Measured properties

compound & method & standard entropy [J/(mol K)] \\
\hline
Al2SiO5 (andalusite, 298 K) & experiment & 99 \\
CoSeO3(H2O)2 (derived from solubility product and formation enthalpy, uncertainty 18.6, 298.15 K) & experiment & 245 \\
MoSi2 (tetragonal, 298 K) & experiment & 65 \\
KAlSi3O8 (microcline, adjusted for consistency with phase equilibria, 298 K) & experiment & 214 \\